| composition | band gap [eV], experimental |
|---|---|
| GaSb (direct, 300 K) | 0.7 |
| GaN (P63mc, wurtzite, direct) | 3.5 |
| ZnO (direct) | 3.2 |
| Hg3Se2Cl2 | 3.2 |
| GaAs (GaAs layers of InGaAs/GaAs quantum well sample, photoreflectance, 300 K) | 1.4 |
| Si0.49Ge0.51 (polycrystal, indirect; annealed at 1223 K for 20 h; Ge content uncertain by 5%, optical absorption, 298 K) | 1.0 |
| Hg2Nb2O7 | 1.8 |
| Sc2Se3 | 2.1 |
| CuSbS2 (approximate value) | 1.5 |
| GaN (2H) | 3.4 |
| CaCu3Fe2Os2O12 (A- and B-site-ordered perovskite, approximate, photocurrent) | 1.0 |
| AlSb (F-43m, zincblende, considerable uncertainty, 300 K) | 1.5 |
| Ba2MgSi2O7 (approximate, host of Eu-doped phosphor, photoluminescence excitation) | 7.4 |
| Al2O3 (film, XPS energy loss) | 7.0 |
| C60 (polymerized, polymerized fullerene, 300 to 500 K) | 2.1 |
| Fe1.45Ti0.55O3 (ceramic, ilmenite-hematite solid solution, indirect) | 2.3 |